Values from experiment

Measurements on MoB4 yield a linear thermal expansion coefficient of 6.5 10⁻⁶/K.

By experiment, one obtains for SiO2 (amorphous, Type V, dry synthetic, 273 to 573 K) a linear thermal expansion coefficient of 0.6 10⁻⁶/K.

Measurements on Pr (P63/mmc, polycrystal, double c.p.h., 100 K) yield a linear thermal expansion coefficient of 5.8 10⁻⁶/K.

Measurements on Al2TiO5 (ceramic, microcracked, sintered 2 h at 1550 C, 298 to 1373 K) yield a linear thermal expansion coefficient of 0.78 10⁻⁶/K.

Measurements on Ti (140 K) yield a linear thermal expansion coefficient of 6.03 10⁻⁶/K.

By experiment, one obtains for MgGa2O4 (Fd-3m, spinel, 773 K) a linear thermal expansion coefficient of 9 10⁻⁶/K.

Measurements on CaMgSi2O6 (diopside, along b, 297 to 1273 K) yield a linear thermal expansion coefficient of 20.5 10⁻⁶/K.

Measurements on Pb (fcc, room temperature or 0-100 C mean) yield a linear thermal expansion coefficient of 29.4 10⁻⁶/K.